Laboratory data

## Sn (Fd-3m, film, α, epitaxial strained film on InSb)
Experimental results
zone-centre TO phonon: 197.4 cm⁻¹

## GaN (wurtzite, E1, extrapolated to 0 K, 0 K)
Experimental results
zone-centre TO phonon: 561.2 cm⁻¹

## CdS (P63mc, wurtzite, E1)
Experimental results
zone-centre TO phonon: 242 cm⁻¹

## Ge (Fd-3m, diamond, Raman phonon energy, 300 K)
Experimental results
zone-centre TO phonon: 298 cm⁻¹

## Si (approximate, optical phonon of unstrained Si)
Experimental results
zone-centre TO phonon: 520 cm⁻¹

## Si (substrate Raman line)
Experimental results
zone-centre TO phonon: 521 cm⁻¹

## Ga0.514In0.486P (film, InP-like mode, disordered alloy, 298 K)
Experimental results
zone-centre TO phonon: 328.4 cm⁻¹

## InN (P63mc, film, 3e+18 carriers per cm³, wurtzite, E1, in the basal plane)
Experimental results
zone-centre TO phonon: 477.3 cm⁻¹

## Hg0.91Mn0.09Te (main lattice oscillator of several, 192 K)
Experimental results
zone-centre TO phonon: 118 cm⁻¹

## C (Fd-3m, diamond, zone-centre optical mode, TO and LO degenerate)
Experimental results
zone-centre TO phonon: 1310 cm⁻¹

## NaF (Fm-3m, NaCl type)
Experimental results
zone-centre TO phonon: 249 cm⁻¹

## CdTe0.94Se0.06 (main mode of mixed crystal, 80 K)
Experimental results
zone-centre TO phonon: 144 cm⁻¹

## SiC (film, β, zincblende, film on Si)
Experimental results
zone-centre TO phonon: 793.6 cm⁻¹

## AlSb (300 K)
Experimental results
zone-centre TO phonon: 319 cm⁻¹

## CdSe0.15Te0.85 (F-43m, zincblende, CdTe-like mode, 300 K)
Experimental results
zone-centre TO phonon: 139 cm⁻¹

## GaSb (cubic, 298 K)
Experimental results
zone-centre TO phonon: 223.6 cm⁻¹

## Ge (Fd-3m, diamond)
Experimental results
zone-centre TO phonon: 305 cm⁻¹

## KI
Experimental results
zone-centre TO phonon: 98 cm⁻¹

## GaN (P63mc, wurtzite, A1)
Experimental results
zone-centre TO phonon: 529.3 cm⁻¹

## CdSe0.15Te0.85 (F-43m, zincblende, CdSe-like mode, 300 K)
Experimental results
zone-centre TO phonon: 173 cm⁻¹

## SrF2
Experimental results
zone-centre TO phonon: 223 cm⁻¹

## CuBr (F-43m, zinc blende, 190 K)
Experimental results
zone-centre TO phonon: 121 cm⁻¹

## GaN (P63mc, wurtzite, E1, unstrained)
Experimental results
zone-centre TO phonon: 559 cm⁻¹

## Ge (Fd-3m, diamond)
Experimental results
zone-centre TO phonon: 301 cm⁻¹